When Nb2O5 (theoretical (fully dense)) is measured, the density is 4.5 g/cm³.

When Pt5Al21 is measured, the density is 5.7 g/cm³.

When ZrSiO4 (zircon) is measured, the density is 4.6 g/cm³.

Researchers measured HgS (P3221, α, trigonal) and found that its density is 8.1 g/cm³.

Researchers measured CuGaS2 (tetragonal) and found that its density is 4.5 g/cm³.

Researchers measured ReF7 and found that its density is 4.3 g/cm³.

When Na4SnS4 (P-421c, tetragonal) is measured, the density is 2.6 g/cm³.

When Tl2WO4 (hexagonal) is measured, the density is 7.9 g/cm³.

Researchers measured Nd4InSbSe9 (tetragonal, X-ray density from lattice parameters) and found that its density is 6.4 g/cm³.

Researchers measured Fe7S8 (pyrrhotite, at STP) and found that its density is 4.6 g/cm³.

Researchers measured Gd2O3 and found that its density is 7.6 g/cm³.

Researchers measured MgO (theoretical (pore-free) density) and found that its density is 3.6 g/cm³.

Researchers measured Zr (P63/mmc, α, hcp, low hafnium) and found that its density is 6.5 g/cm³.

When CaSO4 (α-anhydrite III) is measured, the density is 2.6 g/cm³.

Researchers measured ZnO (powder, typical pigment grade) and found that its density is 5.6 g/cm³.

When Al2O3 (corundum, green sapphire, iron-coloured, from specific gravity) is measured, the density is 4 g/cm³.